Values from experiment

Measurements on Li (for Au, 300 to 441 K) yield a diffusion prefactor D0 of 0.14 cm²/s.
By experiment, one obtains for Fe0.9814V0.0186 (for Cr) a diffusion prefactor D0 of 2 cm²/s.
By experiment, one obtains for Cu2O (for Cu, 1173 to 1323 K) a diffusion prefactor D0 of 0.00215 cm²/s.
Measurements on Al (fcc, slight Arrhenius curvature, for Al) yield a diffusion prefactor D0 of 0.035 cm²/s.
Measurements on Fe0.9938Mo0.0062 (polycrystal, paramagnetic, for Fe, 953 to 1173 K) yield a diffusion prefactor D0 of 23.6 cm²/s.
Measurements on Si (for Sb, 1273 to 1473 K) yield a diffusion prefactor D0 of 30 cm²/s.
By experiment, one obtains for Fe (α, for H, 298 to 353 K) a diffusion prefactor D0 of 0.000793 cm²/s.
Measurements on Al (for Al) yield a diffusion prefactor D0 of 0.1 cm²/s.